Laboratory data

| composition | superconducting temperature [K], measured |
|---|---|
| Ge0.950Te (f.c.c.) | 0.26 |
| HgBa2Ca2Cu3O8 (polycrystal, underdoped, oxygen content 8+delta, approximate) | 115 |